Measured properties

HoBa2Cu3O7.02 (orthorhombic, 10 K) by measurement -> unit cell a = 3.815 Å, b = 3.882 Å, c = 11.635 Å
RhBO3 (R-3c, calcite) by measurement -> unit cell a = 4.615 Å, c = 14.349 Å
Li2B4O7 by measurement -> unit cell c = 10.286 Å
LiAl0.05Mn0.95O2 (powder, monoclinic) by measurement -> unit cell a = 5.419 Å, b = 2.802 Å, c = 5.381 Å
FeOOH (goethite) by measurement -> unit cell a = 10 Å
Cd2SiO4 (powder, orthorhombic, Na2SO4 type) by measurement -> unit cell a = 6.023 Å, b = 9.824 Å, c = 11.826 Å
Mg1.90Fe0.10SiO4 (forsterite, 293 K) by measurement -> unit cell a = 10.198 Å, b = 5.981 Å, c = 4.754 Å
Pr0.7Sr0.3Co0.2Fe0.8O3 (ceramic, orthorhombic perovskite, oxygen content 3-delta, 298 K) by measurement -> unit cell a = 5.45 Å, b = 5.463 Å, c = 7.728 Å
OsB2 (RuB2 type) by measurement -> unit cell a = 4.684 Å
MnBi (P63/mmc, film, NiAs type, low temperature phase, c-axis oriented, annealed at 550 C) by measurement -> unit cell a = 4.29 Å, c = 6.07 Å
Pd25Ge9 (P-3) by measurement -> unit cell a = 7.351 Å, c = 10.605 Å
Mn (α-Mn) by measurement -> unit cell a = 8.922 Å
TlBa2Ca3Cu4O11 (tetragonal) by measurement -> unit cell c = 19.1 Å
TmRuB2 (orthorhombic LuRuB2 type) by measurement -> unit cell a = 5.831 Å, b = 5.254 Å, c = 6.299 Å
Fe(OH)2 (P-3m1, brucite type) by measurement -> unit cell a = 3.24 Å
Ag9In4 (P-43m, Al4Cu9 type) by measurement -> unit cell a = 9.922 Å
Co2SiO4 (olivine, Pbnm setting, 298 K) by measurement -> unit cell a = 4.782 Å, b = 10.301 Å, c = 6.003 Å
HoFeO3 (orthorhombic perovskite) by measurement -> unit cell a = 5.278 Å, b = 5.591 Å, c = 7.602 Å
Fe16N2 (I4/mmm, α'') by measurement -> unit cell a = 5.72 Å, c = 6.31 Å
Cs3Sb (Fd-3m) by measurement -> unit cell a = 9.128 Å
YB12 (Fm-3m, cubic) by measurement -> unit cell a = 7.468 Å
SeO2 (selenolite, tetragonal, 299 K) by measurement -> unit cell a = 8.35 Å, c = 5.08 Å
Rh(NH3)5Cl3 by measurement -> unit cell a = 13.36 Å
MoC (P-6m2, γ, Bh) by measurement -> unit cell a = 2.91 Å, c = 2.82 Å